Measured properties

Experiments find that Ga0.5In0.5P (film, direct, ordered epilayer (sample A), PL peak, photoluminescence, 298 K) has a band gap of 1.8 eV.

Experiment gives SiC (R3m, 15R) a band gap of 3.0 eV.

Experiment gives Al2O3 (R-3c, sapphire, 300 K) a band gap of 9.0 eV.

Experiments find that Si (Fd-3m, diamond, conduction minimum at X) has a band gap of 1.1 eV.

Experiment gives AlSb (indirect, valence band top to X conduction level, 27 K) a band gap of 1.7 eV.

Experiment gives WSi2 (film, hexagonal, thermal gap from intrinsic-region sheet resistance, metastable phase, resistivity vs temperature, 800 to 900 K) a band gap of 0.4 eV.

Experiment gives Na3Sb (P63/mmc, hexagonal, Na3As type, n-type) a band gap of 1.1 eV.

Experiment gives Al0.53In0.47P (indirect) a band gap of 2.4 eV.

Experiments find that Ba4Mn2Si2Te9 (orthorhombic) has a band gap of 0.6 eV.

Experiment gives K1.025Sr2Nb2.9875Cr0.0125O10 a band gap of 3.5 eV.

Experiments find that CuCl (bulk) has a band gap of 3.4 eV.

Experiment gives SiC (F-43m, 3C) a band gap of 2.4 eV.

Experiments find that CdS (film, electrodeposited layer) has a band gap of 2.4 eV.

Experiments find that GaAs0.2P0.8 has a band gap of 2.2 eV.

Experiment gives MoSe2 (4.5 nm thick flake, sum of electron and hole Schottky barriers with Ni, FET transfer characteristics) a band gap of 1.0 eV.

Experiments find that Bi2S3 (film, chemically deposited film) has a band gap of 1.5 eV.

Experiment gives GaP0.8As0.2 (polycrystal, indirect, photovoltaic and luminescence) a band gap of 2.1 eV.

Experiment gives Fe2O3 (R-3c, hematite, n-type, 298 K) a band gap of 2.3 eV.

Experiments find that SiC (β (cubic, 3C), indirect) has a band gap of 2.4 eV.

Experiment gives CdGeAs2 (crystalline) a band gap of 0.5 eV.

Experiment gives SrCdSiS4 (orthorhombic) a band gap of 3.6 eV.

Experiment gives BaTiO3 (tetragonal perovskite, approximate value) a band gap of 3.2 eV.

Experiments find that Bi0.5In0.5TaO4 (solid-state-reacted photocatalyst, approximate) has a band gap of 2.7 eV.

Experiment gives BN (amorphous) a band gap of 5.0 eV.